Laboratory data

According to lab measurements, FeMoZrH2.5 (P63/mmc, MgZn2 type) has a unit cell of a = 5.385 Å, c = 8.814 Å.
In the laboratory, NiFe3N (Pm-3m, cubic antiperovskite) shows a unit cell of a = 3.79 Å.
According to lab measurements, Mn6N5 (tetragonal) has a unit cell of a = 4.214 Å, c = 4.148 Å.
According to lab measurements, Ba(Gd0.5Sb0.5)O3 (Fm-3m, (NH4)3FeF6 type ordered perovskite) has a unit cell of a = 8.44 Å.
In the laboratory, Th2Fe17 (Th2Fe17 type, monoclinic) shows a unit cell of a = 9.68 Å, b = 8.56 Å, c = 6.46 Å.
According to lab measurements, ZrTiO4 (orthorhombic) has a unit cell of a = 4.806 Å, b = 5.447 Å, c = 5.032 Å.
In the laboratory, GeTe (Fm-3m, rock salt) shows a unit cell of a = 5.996 Å.
In the laboratory, SmMnO3 (orthorhombic) shows a unit cell of a = 5.359 Å.